Experimental results

Researchers measured ZnSe and found that its stacking-fault energy is 0.01084 J/m².